In the laboratory, Rh5Si3 (Rh5Ge3 type) shows a unit cell of c = 3.89 Å. According to lab measurements, SrCrF5 (P4, BaFeF5 type) has a unit cell of a = 14.34 Å, c = 14.59 Å. According to lab measurements, MnAu2 (I4/mmm, MoSi2 type) has a unit cell of a = 3.37 Å. According to lab measurements, Al(OH)3 (α) has a unit cell of a = 5.02 Å.